Laboratory data

| composition | static permittivity, measured |
|---|---|
| Pb0.5Ca0.5(Fe0.5Nb0.5)0.9Sn0.1O3 (ceramic, microwave frequency) | 99.6 |
| C (Fd-3m, diamond, type IIa, 300 K) | 5.66 |
| Be3Al2Si6O18 (beryl, at 75 cm wavelength, along c) | 5.52 |
| Ge (300 K) | 15.7 |